As measured, Ca3SiO5 (R) is found to have a melting point of 2070 °C.
Al2O3 (polycrystal, FP alumina fibre) was studied experimentally, and its melting point equals 2040 °C.
VCl2 was studied experimentally, and its melting point equals 1350 °C.
Pt0.852Co0.148 (liquidus temperature) was studied experimentally, and its melting point equals 1760 °C.
As measured, CaAl2Si2O8 (hexagonal) is found to have a melting point of 1300 °C.
InBi (tetragonal) was studied experimentally, and its melting point equals 107 °C.
As measured, (NaH2PO3)2(H2O)5 (monoclinic) is found to have a melting point of 42 °C.
As measured, RbI (Fm-3m, NaCl type) is found to have a melting point of 642 °C.
As measured, BI3 is found to have a melting point of 49 °C.
VSi2 (hexagonal) was studied experimentally, and its melting point equals 1660 °C.
As measured, Zr5Si3 is found to have a melting point of 2250 °C.
As measured, CNBr is found to have a melting point of 51 °C.
MoB2 (AlB2 type, incongruent, peritectic) was studied experimentally, and its melting point equals 2350 °C.
Ag2Cl(NO3) (incongruent) was studied experimentally, and its melting point equals 200 °C.
VF5 (MoOF4 type) was studied experimentally, and its melting point equals 19 °C.
As measured, CaAl2Si2O8 (anorthite, congruent) is found to have a melting point of 1550 °C.
ZrBr4 (cubic) was studied experimentally, and its melting point equals 450 °C.
LiTaO3 (congruent melt composition, slightly Ta-poor) was studied experimentally, and its melting point equals 1650 °C.
As measured, WSi2 (I4/mmm, C11b) is found to have a melting point of 2160 °C.
HgS was studied experimentally, and its melting point equals 825 °C.
As measured, Dy3Al (β, congruent) is found to have a melting point of 975 °C.
As measured, NbB2 is found to have a melting point of 3000 °C.
Th (β bcc) was studied experimentally, and its melting point equals 1760 °C.
As measured, BeO is found to have a melting point of 2550 °C.